Laboratory data

Researchers measured Ni (273 to 373 K) and found that its linear thermal expansion coefficient is 12.6 10⁻⁶/K.
Researchers measured ZnS (polycrystal, 298 to 773 K) and found that its linear thermal expansion coefficient is 7.85 10⁻⁶/K.
When Pb (83 to 273 K) is measured, the linear thermal expansion coefficient is 26.1 10⁻⁶/K.
When H2O (ice, 100 K) is measured, the linear thermal expansion coefficient is 12.7 10⁻⁶/K.